compound	refractive index (experimental)
Y2OSiO4 (at 589 nm, least principal value)	1.807
CaWO4 (I41/a, at 589 nm, scheelite, greatest principal value)	1.93
ZrO2 (at 589 nm, monoclinic, middle principal value)	2.236
YAlO3 (Pnma, orthorhombic, at laser wavelength, 1064-1080 nm, greatest principal value)	1.952
Ca2(CO3)F2 (Pbcn, at 589 nm, brenkite, least principal value)	1.525
Pt(NH3)2(SCN)2 (isomer with NH3 trans to NH3, middle principal value)	1.737
FeO(OH) (at 589 nm, goethite, greatest principal value)	2.415
AgI (at 1318 nm, hexagonal, in the basal plane)	2.104